Laboratory data

formula	diffusion prefactor D0 (measured) [cm²/s]
Ni (for Sb, 1203 to 1673 K)	3.85
Fe (for O)	0.1
Si (amorphous, film, effective diffusion in hydrogenated amorphous Si, trap-limited, for H, 673 to 853 K)	0.00028
V (Im-3m, bcc, for V)	0.288
SiC (for He, 1073 to 1323 K)	0.011
Fe (Im-3m, bcc, for O)	0.037
AgAl11O17 (P63/mmc, β-alumina, for Ag, in the basal plane, 298 to 673 K)	0.000165
Fe (for Ni, 1203 to 1323 K)	0.77